Ta3Si (incongruent) | experimental | melting point 2340 °C
Cr (whiskers) | experimental | melting point 1890 °C
K3Sc(SO4)3 (congruent) | experimental | melting point 935 °C
Al2TiO5 (orthorhombic) | experimental | melting point 1860 °C
CaS (Fm-3m, B1) | experimental | melting point 2525 °C
NaNO3 (freezing point) | experimental | melting point 308 °C
Si (Fd-3m, diamond) | experimental | melting point 1415 °C
VC | experimental | melting point 2650 °C
CaY4F14 | experimental | melting point 1159 °C
Ba(PO3)2 | experimental | melting point 849 °C
SnBr4 | experimental | melting point 33 °C
NbF5 | experimental | melting point 80 °C